composition	bond length (measured) [Å]
Mo2.06S3 (P21/m, for Mo-Mo, 298 K)	2.9
CsHSeO4 (mean, O is hydrogen-bond acceptor, for Se-O)	1.6